Task: give the experimental result for CrO2 (approximate).
Answer: Curie temperature 400 K

Q: What Curie temperature has been measured for La0.67Sr0.33MnO3 (ceramic)?
A: 365 K.

Task: give the experimental result for Co2HfSn.
Answer: Curie temperature 394 K

Q: What Curie temperature has been measured for LaFe4As12 (Im-3, polycrystal, filled skutterudite)?
A: 5.2 K.